Ir₃Th is a metal (E_g = 0 eV).

Ir₃Si₅Y₂ is a metallic conductor, and has no band gap.

Ir₃Si₅ has a 1.2 eV band gap.

CeIr₃ has a band gap of 0 eV. It is a metal.